Q: What unit cell has been measured for Zr5Si4 (P41212, tetragonal)?
A: a = 7.123 Å, c = 13.002 Å.